Laboratory data

By experiment, one obtains for Ba3ZnTa2O9 (P-3m1, 1:2 ordered hexagonal perovskite) a unit cell of a = 5.78 Å, c = 7.08 Å.
Measurements on La2NiMnO6 (ceramic, monoclinic double perovskite, 298 K) yield a unit cell of a = 5.51 Å, b = 5.46 Å, c = 7.74 Å.
By experiment, one obtains for Cu2MnSnSe4 (tetragonal) a unit cell of a = 5.74 Å.
Measurements on PbNb2O6 (tetragonal) yield a unit cell of a = 12.46 Å, c = 3.91 Å.
By experiment, one obtains for Te (P3121) a unit cell of a = 4.45 Å, c = 5.91 Å.
Measurements on Co2NbAl (Fm-3m, L2_1) yield a unit cell of a = 5.93 Å.
By experiment, one obtains for Na3Bi (P63/mmc, Na3As type) a unit cell of a = 5.46 Å.
By experiment, one obtains for OsO4 (I12/a1 setting, transformed from C12/c) a unit cell of a = 8.63 Å, b = 4.51 Å, c = 9.49 Å.
Measurements on K2SrCo(NO2)6 yield a unit cell of a = 10.25 Å.
By experiment, one obtains for SiC (F-43m, β (sphalerite), 298 K) a unit cell of a = 4.35 Å.
Measurements on (H3O)2Fe(CN)5NO(H2O) yield a unit cell of a = 6.33 Å, b = 11.21 Å, c = 8.47 Å.
Measurements on Nd1.1Fe3CoB4 (298 K) yield a unit cell of a = 7.1 Å.
Measurements on Cs2Sn2Se5 (monoclinic) yield a unit cell of a = 7.72 Å, b = 12.02 Å, c = 27.37 Å.
By experiment, one obtains for GdMnO3 (orthorhombic, Pnma setting) a unit cell of a = 5.87 Å, b = 7.43 Å, c = 5.32 Å.
By experiment, one obtains for LaNiBN (tetragonal) a unit cell of c = 7.59 Å.
Measurements on Al3Dy (P63/mmc, Ni3Ti type) yield a unit cell of a = 6.09 Å, c = 9.53 Å.
By experiment, one obtains for CaHCl (P4/nmm, PbFCl type) a unit cell of a = 3.85 Å, c = 6.86 Å.
Measurements on V3Si (Pm-3n, Cr3Si type, annealed) yield a unit cell of a = 4.73 Å.
By experiment, one obtains for TaS2 (hexagonal axes, three-layer) a unit cell of a = 3.32 Å, c = 17.9 Å.
By experiment, one obtains for BeO (P63mc, wurtzite) a unit cell of a = 2.69 Å, c = 4.39 Å.
By experiment, one obtains for LiNdP4O12 (monoclinic) a unit cell of a = 16.41 Å, b = 7.04 Å, c = 9.73 Å.
Measurements on SiO2 (quartz) yield a unit cell of a = 4.9 Å, c = 5.4 Å.
By experiment, one obtains for La0.9Sr0.1Ga0.5Ni0.5O3 (ceramic, hexagonal distorted perovskite, LaNiO3 type, subcell; possible superlattice with doubled c) a unit cell of c = 6.63 Å.
By experiment, one obtains for TlLaSrCuO5 (P4/mmm) a unit cell of a = 3.78 Å, c = 8.85 Å.